Laboratory data

composition	unit cell (experimental)
Ca0.906Sr0.094C2O4(H2O)2 (I4/m, powder, weddellite)	a = 12.397 Å, c = 7.381 Å
Ca5(PO4)2SiO4 (silicocarnotite, Pmcn setting)	a = 15.489 Å
CsNiF3 (R-3m, 9R)	a = 6.149 Å, c = 22.35 Å
Co4Al(OH)11 (hexagonal)	a = 3.13 Å, c = 23.7 Å
Sr2SnO4 (orthorhombic layered perovskite-related, Pbnb setting)	a = 5.735 Å, b = 12.587 Å, c = 5.728 Å
Ni	a = 3.516 Å
K2Th(MoO4)3 (monoclinically distorted scheelite, alternative cell with beta 92 deg)	a = 16.96 Å, b = 12.135 Å, c = 5.368 Å
Cs2PbCl6 (Fm-3m, K2PtCl6 type)	a = 10.42 Å
Hg4GeS6 (low-temperature, monoclinic)	a = 12.34 Å
LaRh2Ge2 (I4/mmm, CeAl2Ga2 type)	a = 4.184 Å, c = 10.541 Å
Pu3S4 (I-43d, Th3P4 type)	a = 8.415 Å
NdMn2Ge1.6Si0.4 (powder, 465 K)	a = 4.085 Å, c = 10.879 Å
K2PbCu4O2(SO4)4 (eleomelanite, natural crystal with minor Ca)	a = 9.399 Å, c = 18.229 Å
LiAlSi2O6 (α-spodumene)	a = 9.463 Å, b = 8.392 Å, c = 5.218 Å
CsMnCl3 (Pm-3m, CsMnCl3 III (cubic perovskite), high-pressure form)	a = 5.111 Å
Pb3.45Sb2.55S6.55Cl1.45 (orthorhombic)	a = 15.194 Å, b = 23.035 Å, c = 4.059 Å
Ge3U (Pm-3m, ordered Cu3Au type)	a = 4.205 Å
TiTe2 (P-3m1, CdI2 type)	c = 6.513 Å
Tl2Ba2CuO6 (Bi2201 type)	c = 23.17 Å
Sr8Nd2(PO4)4(SiO4)2F2 (P63/m, powder, apatite)	a = 9.717 Å, c = 7.263 Å
FeO(OH) (akaganeite (β), tetragonal)	a = 10.48 Å, c = 3.06 Å
TaFe2 (P63/mmc, C14)	a = 4.825 Å, c = 7.875 Å
LiRhGeO4 (powder, spinel)	a = 8.38 Å
Mg2Al4Si5O18 (polycrystal, cordierite, hexagonal cell, crystallised from glass at 1000 C, 2 h, 298 K)	a = 9.784 Å, c = 9.349 Å
K2PbFe(NO2)6 (J2_1 or related type)	a = 10.33 Å
PtP2 (cubic)	a = 5.694 Å
Na2Ca8(UO2)4(CO3)13(H2O)27 (natromarkeyite)	a = 17.882 Å, b = 18.303 Å, c = 10.225 Å
CdTiO3 (orthorhombic distorted perovskite, 298 K)	a = 10.834 Å, c = 7.615 Å
Ca2(SiO3OH)(OH) (dicalcium silicate α-hydrate, orthorhombic)	b = 9.22 Å, c = 10.61 Å
Ce(OH)2Cl (1s monoclinic)	a = 6.278 Å, b = 3.945 Å, c = 6.867 Å
CaNi5 (hP6)	a = 4.96 Å
Pb2Rh (I4/mcm, C16 type)	a = 6.664 Å, c = 5.865 Å